Reported measurements

By experiment, one obtains for CaAl3(PO4)2(OH)5(H2O) (crandallite, natural, Fairfield, Utah) a unit cell of a = 7.004 Å, c = 16.2 Å.
By experiment, one obtains for CoAsS (F1 type, cubic) a unit cell of a = 5.56 Å.
By experiment, one obtains for Ni10P3Sn5 (T3, Ni10P3Sn5 type, triclinic) a unit cell of c = 10.103 Å.
Measurements on Ta2O5 (β-orthorhombic (low-temperature), superstructure cell with long b axis) yield a unit cell of a = 6.18 Å, b = 43.93 Å, c = 3.89 Å.
Measurements on KI (298 K) yield a unit cell of a = 7.05 Å.
Measurements on Gd2(OH)4SO4(H2O)2 (powder) yield a unit cell of a = 16.636 Å, b = 3.731 Å, c = 6.253 Å.
Measurements on InGaZn3O6 (R-3m, (1,3)-type) yield a unit cell of a = 3.288 Å, c = 41.56 Å.
Measurements on Ba(Yb0.5Pa0.5)O3 (perovskite, (NH4)3FeF6 structure) yield a unit cell of a = 8.678 Å.
By experiment, one obtains for MoBe12 (I4/mmm, ThMn12 type) a unit cell of a = 7.271 Å, c = 4.234 Å.
Measurements on Ba(Ni0.5Mo0.5)O3 yield a unit cell of a = 4.022 Å.
By experiment, one obtains for PrRu4B4 (I41/acd, LuRu4B4 type) a unit cell of a = 7.505 Å, c = 15.066 Å.
Measurements on Li2Ga2GeS6 (orthorhombic) yield a unit cell of c = 6.805 Å.